Values from experiment

Ge2Sb2Te5 (trigonal) was studied experimentally, and its unit cell equals a = 4.23 Å.
C (carbyne C IX) was studied experimentally, and its unit cell equals a = 9.44 Å, c = 12.5 Å.
As measured, Si (calibration standard) is found to have a unit cell of a = 5.43 Å.
Bi2Sr2YCu2O8 (2212, subcell of modulated structure, 298 K) was studied experimentally, and its unit cell equals a = 5.39 Å, b = 5.41 Å, c = 30.3 Å.
As measured, MoS2Eu0.58(NH3)1.3 is found to have a unit cell of a = 3.2 Å.
As measured, FePd (P4/mmm, film, L1_0, 40 nm film on MgO, deposited at 400 C, order parameter 0.80) is found to have a unit cell of a = 3.85 Å, c = 3.69 Å.
As measured, Au0.35Fe0.65 (Fm-3m, fcc (A1), solid solution) is found to have a unit cell of a = 3.83 Å.
MgZn2 (β'2, hexagonal, disc precipitate in Mg-Zn alloy) was studied experimentally, and its unit cell equals a = 5.2 Å, c = 8.48 Å.
FeNaP2O7 (II) was studied experimentally, and its unit cell equals b = 7.91 Å.
Ba6Yb2Al4O15 (monoclinic) was studied experimentally, and its unit cell equals a = 18.4 Å, b = 5.94 Å, c = 7.9 Å.
LiNi0.5Mn1.5O4 (Fd-3m, powder, disordered spinel) was studied experimentally, and its unit cell equals a = 8.17 Å.
As measured, Ca0.979Sr0.021C2O4(H2O) (powder, whewellite) is found to have a unit cell of a = 6.29 Å, b = 14.58 Å, c = 10.12 Å.
Mn4N (powder, perovskite type) was studied experimentally, and its unit cell equals a = 3.87 Å.
AgSCN (monoclinic) was studied experimentally, and its unit cell equals a = 8.74 Å, b = 7.96 Å, c = 8.16 Å.
As measured, Cu2S (high-temperature cubic, 738 K) is found to have a unit cell of a = 5.72 Å.
As measured, Cd1.5In3Se3Te3 (F-43m, polycrystal, sphalerite) is found to have a unit cell of a = 6.03 Å.
FeNi3 (Fm-3m, disordered fcc (A1 type), disordered state) was studied experimentally, and its unit cell equals a = 3.55 Å.
As measured, RbGd2Fe4As4O2 (I4/mmm, 12442) is found to have a unit cell of a = 3.9 Å, c = 31.34 Å.
Nd2.7Ho0.3Fe20.8Co6V2.2 (Nd3(Fe,Ti)29 type) was studied experimentally, and its unit cell equals a = 10.56 Å, b = 8.51 Å, c = 9.69 Å.
As measured, Cd2GeO4 (olivine, Pmcn setting) is found to have a unit cell of a = 6.58 Å, b = 5.21 Å, c = 11.16 Å.
As measured, Fe0.7Mn0.212Al0.075C0.01Cu0.003 (Fm-3m, polycrystal, fcc austenite, 298 K) is found to have a unit cell of a = 3.63 Å.
As measured, CuMnSb (F-43m, C1_b half-Heusler, 298 K) is found to have a unit cell of a = 6.09 Å.
As measured, LuH3 (P63/mmc, LaF3 type (tysonite)) is found to have a unit cell of a = 3.56 Å, c = 6.44 Å.
(La0.93Eu0.07)2O2SO4 (powder, monoclinic) was studied experimentally, and its unit cell equals a = 14.25 Å, b = 4.25 Å, c = 8.33 Å.